Reported measurements

## Y (hexagonal, 200 K)
Measured results
elastic constant C33: 78.4 GPa

## NiZr2 (I4/mcm, CuAl2 (C16) type)
Measured results
elastic constant C33: 147 GPa